Be (P63/mmc, α, hcp, 300 K) by measurement -> unit cell a = 2.28 Å, c = 3.58 Å
Mg3SiO4F2 (norbergite) by measurement -> unit cell a = 4.71 Å, b = 10.27 Å, c = 8.72 Å
Ti3GeC2 (P63/mmc) by measurement -> unit cell a = 3.07 Å, c = 17.76 Å
NdFe10SiC0.5 (I41/amd, BaCd11 type) by measurement -> unit cell a = 10.06 Å, c = 6.52 Å
Cs3Cr2I9 (R-3c, powder, form II) by measurement -> unit cell a = 14.07 Å, c = 20.82 Å
Mo5Si3 (tetragonal) by measurement -> unit cell a = 9.65 Å, c = 4.91 Å
LaF3 by measurement -> unit cell c = 7.35 Å
YbFeO3 (distorted perovskite) by measurement -> unit cell a = 5.23 Å, b = 5.56 Å, c = 7.57 Å